Laboratory data

## Ag1.25Al11O17.125 (P63/mmc, β-alumina, ion-exchanged)
Measured results
unit cell: c = 22.498 Å

## Co2(OH)3I (botallackite type)
Measured results
unit cell: a = 5.624 Å, b = 6.45 Å, c = 6.465 Å

## PBr3
Measured results
unit cell: a = 8.014 Å, b = 10.026 Å, c = 6.444 Å

## Al4(PO4)3(OH)3 (trolleite)
Measured results
unit cell: a = 18.894 Å, b = 7.161 Å, c = 7.162 Å

## Ti2Al5 (P4/mmm, Ti2Al5 type)
Measured results
unit cell: a = 3.905 Å

## (NH)2S6 (orthorhombic)
Measured results
unit cell: a = 7.386 Å, b = 7.864 Å, c = 12.828 Å

## NiSO4(H2O)6 (P41212, retgersite)
Measured results
unit cell: a = 6.783 Å, c = 18.288 Å

## CoGa0.25Al1.75O4 (Fd-3m, spinel, quenched from 1073 K)
Measured results
unit cell: a = 8.126 Å

## Hf2InC (P63/mmc)
Measured results
unit cell: a = 3.3 Å, c = 14.73 Å

## CuTb3SiSe7 (hexagonal)
Measured results
unit cell: a = 10.31 Å

## UMn2Ge2 (I4/mmm, ThCr2Si2 type)
Measured results
unit cell: a = 3.993 Å, c = 10.809 Å

## Nb3Sn (Pm-3n, polycrystal, beta-W type)
Measured results
unit cell: a = 5.289 Å